Measurements on Hg2Cl2 (I4/mmm, calomel, for Hg-Cl) yield a bond length of 2.362 Å.
Measurements on CoTe (P63/mmc, NiAs type, for Co-Te) yield a bond length of 2.62 Å.
By experiment, one obtains for Co(NH3)5Cl3 (for Co-Cl) a bond length of 2.286 Å.
By experiment, one obtains for V4O7 (Magnéli, triclinic metallic phase, V1-V3 sites, metallic phase, for V-V, 298 K) a bond length of 2.97 Å.
Measurements on MnO2 (P42/mnm, rutile, metal-metal distance along c axis, undistorted rutile, for Mn-Mn, along c) yield a bond length of 2.86 Å.
Measurements on Pr2O3 (La2O3 type, mean M-O distance, seven-coordinate metal, for Pr-O) yield a bond length of 2.523 Å.
By experiment, one obtains for PbSO4 (Pnma, anglesite, mean of 4 distances, for S-O) a bond length of 1.482 Å.
Measurements on LaGa2 (AlB2 type, for Ga-Ga) yield a bond length of 2.51 Å.
By experiment, one obtains for Rb2UO4 (I4/mmm, tetragonal, shorter uranyl bond (2x), for U-O) a bond length of 1.91 Å.
Measurements on Ga (Cmce, α, for Ga-Ga, 293 K) yield a bond length of 2.465 Å.
Measurements on KSCN (within linear SCN- ion, for C-N) yield a bond length of 1.15 Å.
By experiment, one obtains for SmBi (Fm-3m, NaCl type (B1), for Sm-Bi) a bond length of 3.18 Å.
Measurements on V (Im-3m, bcc, for V-V, 298 K) yield a bond length of 2.622 Å.
Measurements on Ba1.14Mo8O16 (Mo1-Mo2, regular cluster, for Mo-Mo) yield a bond length of 2.616 Å.
By experiment, one obtains for NiSb2 (Pnnm, marcasite/loellingite type, for Sb-Sb, 298 K) a bond length of 2.86 Å.
Measurements on Li22Si5 (F-43m, for Li-Li) yield a bond length of 2.696 Å.